Task: give the experimental result for BaAl2Si2O8 (powder, celsian, bulk mineral average, from water-saturated powder).
Answer: thermal conductivity 1.42 W/(m K)